Values from experiment

[measured] Co75P25 (amorphous, film, electrodeposited, approximately 25 at.% P, 4.2 K): spin-wave stiffness = 138 meV Å²
[measured] Co2FeSi (Heusler, 298 K): spin-wave stiffness = 705 meV Å²
[measured] Fe80Ni10Zr10 (amorphous): spin-wave stiffness = 78 meV Å²
[measured] Fe78B13Si9 (amorphous): spin-wave stiffness = 157 meV Å²
[measured] Co2FeAl (Pm-3m, film, B2, 298 K): spin-wave stiffness = 370 meV Å²
[measured] Fe0.596Ge0.404 (amorphous, film, near 0 K, from Bloch-law slope of magnetisation, 0 K): spin-wave stiffness = 80.3 meV Å²
[measured] La0.8Sr0.2MnO3 (perovskite, 14 K): spin-wave stiffness = 131 meV Å²
[measured] Fe0.53Ge0.47 (amorphous, film, 100 K): spin-wave stiffness = 53.2 meV Å²